Measured properties

SiC (4H, donor, for N) | lab-measured | defect level below the conduction band 0.052 eV
Ge (second acceptor level (2-/-) of E centre, free energy of ionisation, for P-vacancy pair, 220 K) | lab-measured | defect level below the conduction band 0.19 eV
Si (acceptor, substitutional, for Rh) | lab-measured | defect level below the conduction band 0.31 eV
FeSi2 (ceramic, low-temperature semiconducting phase, donor, Fe0.95Co0.05Si2, for Co) | lab-measured | defect level below the conduction band 0.0245 eV
Si (interstitial Mn, donor, 0/+ transition, for Mn) | lab-measured | defect level below the conduction band 0.46 eV
Si (donor, singly ionized pair, for S pair) | lab-measured | defect level below the conduction band 0.38 eV
Si (interstitial B, acceptor (-/0), negative-U, two-electron emission, for B) | lab-measured | defect level below the conduction band 0.45 eV
Ge (second acceptor level of double acceptor, for Fe) | lab-measured | defect level below the conduction band 0.27 eV